Values from experiment

When DyMnO3 (perovskite, onset of spin density wave order) is measured, the Néel temperature is 39 K.
Researchers measured Ho0.2Tb0.8 (onset of helical order) and found that its Néel temperature is 213 K.
Researchers measured CuCl2 and found that its Néel temperature is 23.9 K.
When Ho2PdSi3 (P6/mmm, AlB2-derived hexagonal) is measured, the Néel temperature is 7.7 K.
Researchers measured DyNi2Si2 and found that its Néel temperature is 6 K.
Researchers measured MnCl2(H2O)4 (α) and found that its Néel temperature is 1.62 K.
When NpAs (Fm-3m, NaCl type) is measured, the Néel temperature is 173.6 K.
Researchers measured TbPdSn (Pnma, TiNiSi type) and found that its Néel temperature is 23.5 K.
When NdCo2B2C (I4/mmm, LuNi2B2C type, approximate) is measured, the Néel temperature is 3 K.
When NdFe2Ge2 is measured, the Néel temperature is 13 K.
Researchers measured EuMnO3 (perovskite, ordering of Mn moments) and found that its Néel temperature is 45 K.
Researchers measured Cr2O3 and found that its Néel temperature is 305 K.
When CuF2 (weak ferromagnet) is measured, the Néel temperature is 69 K.
When YbFe6Ge6 is measured, the Néel temperature is 475 K.
When Fe3F8(H2O)2 (hexagonal bronze-type layers) is measured, the Néel temperature is 157 K.
When Cs2CoCl4 is measured, the Néel temperature is 0.222 K.
When V2O3 (magnetic order lost at structural transition) is measured, the Néel temperature is 170 K.
Researchers measured Ca2MnWO6 (B-site ordered perovskite) and found that its Néel temperature is 16 K.
When Ca3Fe2Ge3O12 (Ia-3d, garnet) is measured, the Néel temperature is 11.5 K.
Researchers measured Co3B2O6 (Pnnm, polycrystal, kotoite, susceptibility maximum) and found that its Néel temperature is 30 K.
When Ho3Al5O12 (Ia-3d, garnet, approximate) is measured, the Néel temperature is 0.95 K.
When (NH4)2IrCl6 (Fm-3m) is measured, the Néel temperature is 2.15 K.
When Li0.07Mn0.93Se (spin reorientation at 45 K) is measured, the Néel temperature is 73 K.
When CrAs (MnP type, first-order transition, on heating) is measured, the Néel temperature is 272 K.
When RbCrF3 is measured, the Néel temperature is 50 K.
Researchers measured Er (sine-wave order) and found that its Néel temperature is 85 K.
Researchers measured UN1.59 (magnetic ordering) and found that its Néel temperature is 94 K.
Researchers measured MnO (face-centred cubic) and found that its Néel temperature is 122 K.
When NiO (rock-salt) is measured, the Néel temperature is 523 K.
Researchers measured TbAgSn (P63/mmc, CaIn2 type) and found that its Néel temperature is 33 K.
When Cs2IrCl6 is measured, the Néel temperature is 0.5 K.
When Sm2CuO4 (T' structure, ordering of Sm moments, not Cu) is measured, the Néel temperature is 6 K.